Reported measurements

VO2 (fit above the 350 K transition, corrected for 3% V2O3 impurity, 362 to 680 K) | experimental | Curie-Weiss temperature -720 K
Ho2O2SO4 (powder) | experimental | Curie-Weiss temperature -7.9 K
HoB2 (P6/mmm, polycrystal, AlB2 type) | experimental | Curie-Weiss temperature 25 K
Bi1.60Mn1.2Nb1.2O7 (Fd-3m, pyrochlore) | experimental | Curie-Weiss temperature -35 K
Ni3Al | experimental | Curie-Weiss temperature 130 K
CoO | experimental | Curie-Weiss temperature -280 K
Mn0.057Au0.943 (approximate, spin-glass alloy) | experimental | Curie-Weiss temperature 7 K
MnS (fcc magnetic-ion lattice) | experimental | Curie-Weiss temperature -528 K
Mn2Mo(CN)8(H2O)8 (polycrystal, Curie-Weiss fit, 1 kOe field) | experimental | Curie-Weiss temperature -6.1 K
Cr2O3 | experimental | Curie-Weiss temperature -550 K
Rh0.8Co1.2MnSn (Fm-3m, L2_1 Heusler) | experimental | Curie-Weiss temperature 738 K
BaCuO2.1 (body-centered cubic, fit above about 250 K; He-annealed, oxygen excess 0.1±0.1) | experimental | Curie-Weiss temperature 81 K
MnCr2O4 (Fd-3m, spinel) | experimental | Curie-Weiss temperature -350 K
PuNi2 (Laves phase, Curie-Weiss fit over 50-300 K) | experimental | Curie-Weiss temperature -1200 K
CsCr0.96Al0.04F4 (P-62m, polycrystal, Curie-Weiss fit above 250 K) | experimental | Curie-Weiss temperature -142 K
MnF2 (P42/mnm, rutile) | experimental | Curie-Weiss temperature -97 K
PrRh4Sb8Sn4 (Im-3, filled skutterudite, fitted over 100-200 K) | experimental | Curie-Weiss temperature -28 K
Y2BaCuO5 (green phase, earlier determination) | experimental | Curie-Weiss temperature -38 K
DyPd2Si2 | experimental | Curie-Weiss temperature -4 K
Er2O2SO4 (powder) | experimental | Curie-Weiss temperature -9.3 K
MnCl2 | experimental | Curie-Weiss temperature 3.1 K
Mn0.49Ga0.51 (698 to 983 K) | experimental | Curie-Weiss temperature -487 K
NdAu2In (Fm-3m, L2_1 (Heusler)) | experimental | Curie-Weiss temperature -8 K
ErFe5Al7 (I4/mmm, ThMn12 type) | experimental | Curie-Weiss temperature 192 K